Values from experiment

Researchers measured LaP (Fm-3m, NaCl type (B1), for La-P) and found that its bond length is 3 Å. When Li2WO4 (R-3, phenakite type, for W-O) is measured, the bond length is 1.8 Å. Researchers measured CuInS2 (I-42d, chalcopyrite, for In-S) and found that its bond length is 2.5 Å. Researchers measured Na2MoO4(H2O)2 (Pbca, for Mo-O) and found that its bond length is 1.8 Å. When U3Si2 (P4/mbm, tetragonal, for U-U) is measured, the bond length is 3.3 Å. When Na0.891K0.009Ba0.1Nb0.9Ti0.1O3 (ceramic, tetragonal, for Na-O) is measured, the bond length is 2.8 Å. When S (orthorhombic (rhombic), within S8 ring molecules, for S-S) is measured, the bond length is 2.1 Å. When LiSbO3 (mean over octahedral Li-O distances, for Li-O) is measured, the bond length is 2 Å.